Values from experiment

| compound | Néel temperature [K], measured |
|---|---|
| CeRh0.25Pd0.75Sn | 3 |
| La1.88Sr0.12CuO4 (approximate, onset of NMR line broadening) | 40 |
| GdMn2O5 (Pbam, approximate, onset of incommensurate magnetic order) | 40 |
| BaNi2V2O8 (R-3) | 50 |
| NiO (face-centered cubic) | 520 |
| ErPd2Sn (coexists with superconductivity) | 1 |
| BiFeO3 | 633 |
| LaVO3 (perovskite) | 143 |
| Er2Ti2O7 (Fd-3m, pyrochlore) | 1.173 |
| GdBa2Cu3O7 | 2 |
| NpB4 (polycrystal) | 52.5 |
| CaMnO3 | 125 |
| YbAlO3 | 0.8 |
| NiBr2(H2O)6 | 8.3 |
| ErMnO3 (hexagonal) | 79 |
| UPd2Al3 | 14.4 |
| SmNiO3 (perovskite) | 230 |
| CuBrCa2Nb3O10 (P4/mmm) | 13 |
| NdFeO3 (Pnma, ordering of Nd sublattice only) | 1.5 |
| PrFeO3 (orthoferrite) | 707 |
| CuSO4(H2O)5 | 0.03 |
| CeIn3 | 10.2 |
| Cu0.5Ni0.5Fe2O4 (Fd-3m, polycrystal, spinel) | 823 |
| KFeF3 (perovskite, approximate) | 120 |
| Gd0.6Y0.4 | 196 |
| ErFeO3 (Er sublattice ordering) | 4.4 |
| TbSb (approximate) | 15.2 |
| NiO | 524 |
| Ho (antiferromagnetic to paramagnetic transition) | 131 |
| Ru2MnSn (L21) | 296 |
| Er (hexagonal) | 82 |
| MoF3 | 185 |